Laboratory data

Q: What superconducting temperature has been measured for B4HoIr4 (CeCo4B4 type (tP18))?
A: 2 K.

Task: give the experimental result for Pb0.38Bi0.62 (metastable intermediate phase, transformation at 155 K).
Answer: superconducting temperature 7.85 K

Task: give the experimental result for Nb0.25Hf0.75 (Im-3m, polycrystal, bcc, cold-worked).
Answer: superconducting temperature 6.1 K

Task: give the experimental result for Ba2Ca3Cu4O10 (0234, highest reported, ideal formula).
Answer: superconducting temperature 105 K

Q: What superconducting temperature has been measured for RuW (P42/mnm, CrFe type (tP30))?
A: 5.12 K.

Q: What superconducting temperature has been measured for Nd3Ba5Cu8O18 (Pmm2, maximum Tc)?
A: 95 K.

Q: What superconducting temperature has been measured for Nb3Au (Im-3m, A-2 (bcc), disordered, quenched)?
A: 1.2 K.

Task: give the experimental result for Zn (film, heavily disordered, vapor quenched onto substrate below 6 K).
Answer: superconducting temperature 1.51 K

Task: give the experimental result for Tl2Ba2CaCu2O8.
Answer: superconducting temperature 107 K

Q: What superconducting temperature has been measured for TlSr2CaCu2O7 (1212)?
A: 75 K.

Task: give the experimental result for ErBa2Cu3O6.9 (ceramic, 123, zero resistance).
Answer: superconducting temperature 92 K

Task: give the experimental result for YOsB2 (Pnma).
Answer: superconducting temperature 1.9 K